Values from experiment

According to lab measurements, Na2Zr(PO4)(CO3)(OH)(H2O)2 (C2/m, at 589 nm, voggite, least principal value) has a refractive index of 1.569. According to lab measurements, LiAlSi4O10 (at 589 nm, petalite, single listed index) has a refractive index of 1.51. According to lab measurements, Be3Al2Si6O18 (P6/mcc, at 589 nm, beryl (emerald), natural emerald, Chivor, Colombia, along c) has a refractive index of 1.571. According to lab measurements, NaAlSi2O6 (at 589 nm, jadeite, middle principal value) has a refractive index of 1.659. In the laboratory, ZnSe (polycrystal, at 10000 nm, hot-pressed) shows a refractive index of 2.407. In the laboratory, Y3Al5O12 (at 532 nm) shows a refractive index of 1.83. According to lab measurements, CaSO4(H2O)2 (at 589 nm) has a refractive index of 1.521. According to lab measurements, AsSe (amorphous, film, at 1240 nm, annealed at 150 C then light-exposed) has a refractive index of 2.733. In the laboratory, KAlSi3O8 (at 480 nm, sanidine, middle principal value) shows a refractive index of 1.5311. According to lab measurements, Al2O3 (amorphous, film, at 550 nm, substrate 40 C) has a refractive index of 1.54. In the laboratory, YPO4 (I41/amd, at 589 nm, xenotime, in the basal plane) shows a refractive index of 1.72. According to lab measurements, Pt (at 775 nm) has a refractive index of 2.77. In the laboratory, BN (at 500 nm, cubic, 298 K) shows a refractive index of 2.11. In the laboratory, Ge (Cu-doped, infrared 2-28 um, rounded value) shows a refractive index of 4. According to lab measurements, Tl (film, at 580 nm) has a refractive index of 1.1135. In the laboratory, HKMg(CO3)2(H2O)4 (at 589 nm, greatest principal value) shows a refractive index of 1.542. According to lab measurements, Bi2O3 (film, at 600 nm, e-beam evaporated film) has a refractive index of 2.7. According to lab measurements, SiO2 (amorphous, film, thermal oxide) has a refractive index of 1.5. In the laboratory, TiO2 (P42/mnm, at 632 nm, rutile) shows a refractive index of 2.8. In the laboratory, Al2SiO4F2 (at 589 nm, topaz, natural, 20.37% F, 0.19% water, middle principal value) shows a refractive index of 1.6104. In the laboratory, Ca4Mg(AsB6O11(OH)6)2(H2O)14 (P21/c, at 589 nm, teruggite, greatest principal value) shows a refractive index of 1.551. According to lab measurements, SiO2 (at 589 nm, tridymite, mean index) has a refractive index of 1.477. According to lab measurements, BaTiO3 (P4mm, at 632.8 nm, tetragonal, in the basal plane, 291.65 K) has a refractive index of 2.416. According to lab measurements, CaMgSiO4 (at 589 nm, monticellite, single value listed for anisotropic crystal) has a refractive index of 1.65. In the laboratory, Tl3AsS4 (at 633 nm, along c) shows a refractive index of 2.825. In the laboratory, TiO2 (P42/mnm, film, at 400 nm, rutile, polycrystalline film) shows a refractive index of 3.18. In the laboratory, KNd(SO4)2(H2O) (P21/c, at 591 nm, least principal value, 298 K) shows a refractive index of 1.554. In the laboratory, ZnGeP2 (I-42d, at 2000 nm, in the basal plane) shows a refractive index of 3.149. According to lab measurements, Ca3Cr2Si3O12 (at 589 nm, uvarovite garnet) has a refractive index of 1.87. According to lab measurements, Se (amorphous, film, at 400 nm) has a refractive index of 2.82. In the laboratory, ZnS (β, 300 K) shows a refractive index of 2.3. According to lab measurements, SiO2 (amorphous, at 3 GHz, 295 K) has a refractive index of 1.944.